When Ni (fcc, typical value, no specific face) is measured, the work function is 5.09 eV.
When Na (Im-3m, film, (111) face, bcc, deposited on W(111), face not verified) is measured, the work function is 2.26 eV.
When C (clean surface) is measured, the work function is 4.81 eV.
Researchers measured Sn (mean of literature values) and found that its work function is 4.36 eV.
When Ag (clean surface) is measured, the work function is 4.1 eV.
Researchers measured Sb (approximate) and found that its work function is 4.56 eV.
When Nb0.5Hf0.5 (arc-melted, annealed at 2000 C) is measured, the work function is 3.9 eV.
When W (Im-3m, (111) face, bcc) is measured, the work function is 4.47 eV.
When Ti is measured, the work function is 3.92 eV.
Researchers measured Th and found that its work function is 3.68 eV.
Researchers measured Zr and found that its work function is 3.82 eV.
Researchers measured Al ((110) face) and found that its work function is 4.23 eV.
Researchers measured Pt (polycrystal, average over exposed faces, mean of several experiments) and found that its work function is 5.35 eV.
Researchers measured W ((311) face, bcc) and found that its work function is 4.5 eV.
When Sr is measured, the work function is 2.24 eV.
When Te (film, 200 A thick film, thickness-dependent, in 0.1 Torr Ar, relative to W at 4.52 eV) is measured, the work function is 4.62 eV.
When Si (clean surface in vacuum) is measured, the work function is 4.85 eV.
Researchers measured Co and found that its work function is 4.8 eV.
When EuB6 ((100) face, effective work function, zero-field, activated at 1923 K, 1873 K) is measured, the work function is 4.32 eV.
Researchers measured Ag (electrode before oxidation in air) and found that its work function is 4.3 eV.
When NiO (Richardson constant A = 9.1e-2 A/cm2/K2) is measured, the work function is 4.87 eV.
Researchers measured W (Richardson constant also fitted) and found that its work function is 4.52 eV.
When PrB6 ((100) face, effective work function, zero-field, activated at 1923 K, 1873 K) is measured, the work function is 3.16 eV.
When W ((113) face, 298 K) is measured, the work function is 4.54 eV.
Researchers measured UO2 and found that its work function is 3.15 eV.
Researchers measured W ((001) face) and found that its work function is 4.6 eV.
Researchers measured Ni (film, polycrystalline film deposited at 77 K, sintered at 470 K) and found that its work function is 5.25 eV.
When CaO is measured, the work function is 2.24 eV.
Researchers measured Ni (mean of literature values) and found that its work function is 4.91 eV.
When Si ((111) face, p-type) is measured, the work function is 4.83 eV.
When Sm2O3 is measured, the work function is 2.8 eV.
Researchers measured W (polycrystal, effective value from Na ionization slope, patchy surface) and found that its work function is 4.7 eV.